Reported measurements

composition & method & piezoelectric coefficient d32 [pC/N] \\
\hline
KB5O8(H2O)4 & experiment & -5.4 \\
SrB4O7 (converse effect, printed in pm/V, 295 K) & experiment & 1.6 \\
BaTiO3 & experiment & -78 \\